Reported measurements

- Zn0.15Fe2.85O4 (Fd-3m, powder, spinel, fine-grained, crystallites about 60 nm): Curie temperature (lab-measured) 527 °C
- Ni0.932Co0.068Mn0.02Fe1.9O4 (polycrystal): Curie temperature (lab-measured) 585 °C
- Ni3Mn (atomically ordered): Curie temperature (lab-measured) 450 °C
- Y3Fe5O12 (garnet): Curie temperature (lab-measured) 277 °C
- Fe (cubic): Curie temperature (lab-measured) 765 °C
- Mg1.0667Fe1.9V0.0333O4 (Fd-3m, ceramic, spinel, quenched from 900 C): Curie temperature (lab-measured) 280 °C
- Fe0.96Ge0.04 (α solid solution, heat treated at 1000 C): Curie temperature (lab-measured) 744 °C
- NiAl0.45Fe1.55O4 (spinel): Curie temperature (lab-measured) 465 °C
- Mg1.0667Fe1.9V0.0333O4 (Fd-3m, ceramic, spinel, slowly cooled at 10 C/h): Curie temperature (lab-measured) 309 °C
- Y1.4Sm0.3Lu0.4Ca0.9Fe4.1Ge0.9O12 (Ia-3d, film, garnet): Curie temperature (lab-measured) 195 °C
- Ni (spontaneous magnetization squared extrapolated to zero): Curie temperature (lab-measured) 358 °C
- Fe2O3 (maghemite (γ), inferred from samples doped with small amounts of foreign ions): Curie temperature (lab-measured) 675 °C
- Fe0.65Ni0.35 (fcc, Invar, Fe-36%Ni): Curie temperature (lab-measured) 232 °C
- Sm2Fe2Co5B3 (polycrystal, nominal composition, crystallized ribbon, approximate): Curie temperature (lab-measured) 430 °C
- Ba0.75Ca0.25Fe10.8Zn0.6Ti0.6O19 (powder, magnetoplumbite): Curie temperature (lab-measured) 263 °C
- Ba3Co1.35Zn0.65Fe24O41 (hexagonal): Curie temperature (lab-measured) 390 °C
- Ni: Curie temperature (lab-measured) 361 °C
- La0.06Lu0.39Y1.52Pb0.01Ca1.02Ge1.02Fe3.97Pt0.01O12 (film, garnet, ferrimagnetic Néel temperature): Curie temperature (lab-measured) 186 °C
- Ni0.3Zn0.7Fe2O4 (Fd-3m, spinel, approximate, crystallite size about 40 nm): Curie temperature (lab-measured) 100 °C
- Fe0.624Ni0.156Si0.08B0.14 (amorphous): Curie temperature (lab-measured) 460 °C
- Ni47.7Mn31.1Ga21.2 (film, austenite, epitaxial film on MgO(100), on cooling, approximate): Curie temperature (lab-measured) 90 °C
- Fe (alpha): Curie temperature (lab-measured) 770 °C
- (MnO)28(ZnO)22.5(Fe2O3)49.5 (polycrystal): Curie temperature (lab-measured) 114 °C
- BaCo2Fe16O27 (P63/mmc, W-type hexagonal ferrite): Curie temperature (lab-measured) 485 °C
- Mn0.6Zn0.3Fe2.1O4 (approximate value): Curie temperature (lab-measured) 200 °C
- MnBi (disordered NiIn2 type, metastable quenched phase, extrapolated to zero pressure): Curie temperature (lab-measured) 200 °C
- NiFe1.5In0.5O4 (slowly cooled from 1400 C): Curie temperature (lab-measured) 325 °C
- Ba2FeMoO6 (perovskite): Curie temperature (lab-measured) 64 °C
- Co: Curie temperature (lab-measured) 1140 °C
- Fe: Curie temperature (lab-measured) 782 °C
- Fe1.71Co0.29P (hexagonal, metastable phase, Fe:Co 85:15 by weight): Curie temperature (lab-measured) 150 °C
- Mg1.2Fe1.6Sn0.2O4 (Fd-3m, spinel, slowly cooled): Curie temperature (lab-measured) 179 °C